| formula | density [g/cm³], experimental |
|---|---|
| ZnSe | 5.3 |
| Mn8Si6O15(OH)10 (bementite) | 3.106 |
| Se (363 K) | 4.7641 |
| Be3Al2(SiO3)6 (hexagonal) | 2.64 |
| Cu1.12Ag0.81Pb0.27Bi5.35S9 (makovickyite, calculated from X-ray cell) | 6.608 |
| Fe3C (cementite) | 7.67 |
| PbO2 (plattnerite) | 9.42 |
| CdCl2 (hexagonal, 298 K) | 4.047 |
| Mn2GaC (P63/mmc, theoretical density from lattice parameters) | 6.96 |
| Mn2SiO4 (Pnma, tephroite (olivine), natural mineral, specific gravity) | 4.1 |
| Ca4(CO3)Si6Al6O24 (I4/m, meionite) | 2.76 |
| Co (HCP) | 8.832 |
| NiTe (P63/mmc, powder, NiAs type) | 8.08 |
| Ta3B2 | 14.923 |
| Gd (listed as specific gravity) | 7.898 |
| As2Se3 (amorphous) | 4.6 |